Measured properties

Task: give the experimental result for Se (α, A8).
Answer: unit cell a = 4.365 Å, c = 4.958 Å